Na2ZrSi4O11 (C2/c, at 589 nm, vlasovite, middle principal value) was studied experimentally, and its refractive index equals 1.623.
Al (at 1500 nm, 298 K) was studied experimentally, and its refractive index equals 1.38.
As measured, Pt(SCN)2 (at 589 nm) is found to have a refractive index of 1.93.
Pb3CuCl2O2(OH)2 (at 589 nm, chloroxiphite, least principal value) was studied experimentally, and its refractive index equals 2.16.
C (Fd-3m, at 589 nm, diamond, approximate) was studied experimentally, and its refractive index equals 2.42.
As measured, W (at 670.2 nm, 298 K) is found to have a refractive index of 3.76.
Al6Si2O13 (at 589 nm, mullite) was studied experimentally, and its refractive index equals 1.64.
Na2B4O7(H2O)10 (at 589 nm, borax, middle principal value) was studied experimentally, and its refractive index equals 1.47.
As measured, Ca2.73Na0.65K0.20Al6.31Si11.69O36(H2O)16.66 (levyne, in the basal plane) is found to have a refractive index of 1.51.
As measured, K2Cr2O7 (at 589 nm, α, greatest principal value) is found to have a refractive index of 1.8197.
As measured, LiF (at 750 nm) is found to have a refractive index of 1.3895.
As measured, MgB2O4(H2O)3 (at 589 nm, pinnoite, single tabulated value) is found to have a refractive index of 1.565.
As measured, Al2O3 (film, at 633 nm, sputtered) is found to have a refractive index of 1.66.
Tl3AsSe3 (at 5300 nm, along c, 298 K) was studied experimentally, and its refractive index equals 3.142.
CaAl2(CO3)2(OH)4(H2O)3 (at 589 nm, alumohydrocalcite, least principal value) was studied experimentally, and its refractive index equals 1.5.
As measured, SiO2 (at 589 nm, quartz, printed as n_beta though uniaxial) is found to have a refractive index of 1.55.
ZrO2 was studied experimentally, and its refractive index equals 2.24.
As measured, Ca1.985Fe0.89Mn0.015Al2.165Ti0.005Si2.955O12(OH) (at 589 nm, epidote, natural, least principal value) is found to have a refractive index of 1.731.
As measured, NaMg2CrSi3O10 (P-1, at 589 nm, krinovite, greatest principal value) is found to have a refractive index of 1.76.
As measured, Na2B4O7(H2O)10 (at 589 nm, borax, least principal value) is found to have a refractive index of 1.4463.
As measured, YAlO3 (distorted perovskite, along b) is found to have a refractive index of 1.96.
As measured, NaAl3(PO4)2(OH)4 (at 589 nm, brazilianite, single listed value) is found to have a refractive index of 1.61.
As measured, Co(UO2)2(AsO4)2(H2O)8 (P4/nmm, at 589 nm, meta-kirchheimerite, along c) is found to have a refractive index of 1.617.
As measured, SiO2 (amorphous, at 486.1 nm, vitreous silica, Corning 7940 fused silica) is found to have a refractive index of 1.4631.